| composition | monoclinic angle β [°], measured |
|---|---|
| RuSbS (arsenopyrite type, 298 K) | 111.7 |
| LiKPO3F | 91.24 |
| CrSO4(H2O)3 | 96.73 |
| RbFeGe3O8 (high sanidine, 298 K) | 116.67 |
| NiWO4 (monoclinic) | 89.4 |
| S6N4(S2O2F)2 | 104.82 |
| K2Cu3O(SO4)3 (fedotovite) | 111 |
| RbLuP2O7 (NaFeP2O7 (I) type) | 105.42 |
| UBr3(H2O)6 (monoclinic) | 92.99 |
| Zn4(PO4)2(OH)2(H2O)3 (spencerite) | 116.83 |
| La2Mo3O12 (defect scheelite, La2Mo3O12 type) | 108.44 |
| Cs6GaSb3 (monoclinic) | 101.1 |
| Cu2O(SO4) (dolerophanite, monoclinic) | 108.4 |
| Na2FeMgAl(PO4)3 (qingheiite-(Fe2+), monoclinic, natural mineral, ideal formula) | 114.43 |
| ErCl3(H2O)6 | 93.67 |
| CaAlF5 (jakobssonite) | 114.6 |
| RbB2P2O8(OH) (monoclinic) | 97.28 |
| Tl5.6As15S25.3 (imhofite) | 108.28 |
| NH4H2PO3 (monoclinic) | 120.16 |
| SrCoP2O7 (form I, alpha-Ca2P2O7 type) | 90.133 |
| CuF2(H2O)2 (monoclinic, 298 K) | 99.6 |
| Na2K3Ca10Al15(PO4)21(OH)7(H2O)26 (englishite) | 111.27 |
| BaS2 (YbS2 type) | 118.37 |
| SrMnF5(H2O) | 110.24 |